Experimental results

Pu2O2Se (P-3m1, La2O3 type) | measured | unit cell a = 3.96 Å, c = 6.98 Å
Pb(Zn0.0667Nb0.1333Zr0.4Ti0.4)O3 (ceramic, tetragonal perovskite, 0.3 mol% Co doped, coexisting rhombohedral phase) | measured | unit cell a = 4.064 Å, c = 4.11 Å
NbBr4 (powder, orthorhombic cell, Z = 4) | measured | unit cell a = 8.6 Å, b = 9.31 Å, c = 7.19 Å
TiH2 (face-centered cubic, hydrogen-rich phase, composition presumed TiH2) | measured | unit cell a = 4.46 Å
ThGeO4 (I41/amd, powder, zircon, 1273 K) | measured | unit cell a = 7.26 Å, c = 6.581 Å
Sr2CoSbO6 (double perovskite) | measured | unit cell a = 5.582 Å, b = 5.601 Å, c = 7.898 Å
CeNi12B6 (298 K) | measured | unit cell a = 9.59 Å
ThSiO4 (huttonite) | measured | unit cell a = 6.784 Å, b = 6.974 Å, c = 6.5 Å
Ir3Fe (Pm-3m, chengdeite) | measured | unit cell a = 3.792 Å
Sb2O5(H2O)3.55 (powder, crystalline antimonic acid (cubic), dried at room temperature) | measured | unit cell a = 10.338 Å
K0.362Na0.188Ca0.45Al1.45Si2.55O8 (triclinic feldspar, K-exchanged natural plagioclase) | measured | unit cell a = 8.297 Å, b = 12.936 Å, c = 7.143 Å
PaO (fcc) | measured | unit cell a = 4.961 Å
TmCo0.6Ni0.4 (I41/amd, MoB type) | measured | unit cell a = 3.88 Å, c = 20.59 Å
BN (P63/mmc, hexagonal, highly oriented pyrolytic BN) | measured | unit cell a = 2.504 Å, c = 6.661 Å
(NH4)9.89Na0.45Al9.92Si26.08O71.96(H2O)18.2 (phillipsite) | measured | unit cell a = 10.012 Å, b = 14.194 Å, c = 8.728 Å
GdCo2B2C (298 K) | measured | unit cell a = 3.549 Å, c = 10.491 Å
K0.30MoO3 (blue bronze, I-centred monoclinic cell) | measured | unit cell a = 16.231 Å, b = 7.55 Å, c = 9.861 Å
V3O4(OH)4 (doloresite) | measured | unit cell a = 19.64 Å, b = 2.99 Å, c = 4.83 Å
Ni3Sb (cubic) | measured | unit cell a = 6.05 Å
Mn1.66Al0.34O3 (Ia-3, β-Mn2O3 type, cubic) | measured | unit cell a = 9.315 Å
Sn1.03S (film, herzenbergite, orthorhombic, Pbnm setting; film heated at 400 C, Sn/S by EDX) | measured | unit cell a = 4.324 Å, b = 11.219 Å, c = 3.986 Å
H6U(UO2SiO4)6(H2O)30 (swamboite) | measured | unit cell a = 17.64 Å, b = 21 Å, c = 20.12 Å
ErBa2Cu3O7 (orthorhombic 123) | measured | unit cell b = 3.885 Å
CeTl (Pm-3m, CsCl type) | measured | unit cell a = 3.89 Å